Values from experiment

compound	exciton binding energy (experimental) [meV]
GaN (approximate)	25
GaN (P63mc, film, wurtzite, B exciton, strained epilayer)	22
WS2 (A exciton, approximate, 80 K)	50
SiC (P63mc, 6H, approximate value)	60
AgBr (indirect exciton)	22
Si (2 K)	15
ZnO (P63mc, wurtzite, C exciton, 6 K)	48.9
GaSe (Wannier-Mott exciton, from n = 1, 2, 3 absorption lines, 10 K)	20.6